Experimental results

NaBrO3 (293 K) by measurement -> density 3.2 g/cm³
Zn2Fe3(AsO4)3(OH)4(H2O)10 (Cm, mapimite) by measurement -> density 2.95 g/cm³
Co(NH3)6ZnCl4Cl (Pnma, directly measured density) by measurement -> density 2.02 g/cm³
Mg0.4Fe1.6SiO4 (Pnma, olivine, printed as specific gravity) by measurement -> density 4.1 g/cm³
Fe (Im-3m, bcc (α), given as relative density) by measurement -> density 7.85 g/cm³
Si3N4 (β) by measurement -> density 3.196 g/cm³
As2O3 (arsenolite (cubic), 298 K) by measurement -> density 3.865 g/cm³
U (γ) by measurement -> density 18.06 g/cm³
PbSbO2Cl (Cmcm, nadorite, calculated from X-ray cell) by measurement -> density 7.072 g/cm³
Ce (Fm-3m, α, fcc, low-temperature phase) by measurement -> density 8.23 g/cm³
SiC (whiskers) by measurement -> density 3.17 g/cm³
CsNO3 (298 K) by measurement -> density 3.69 g/cm³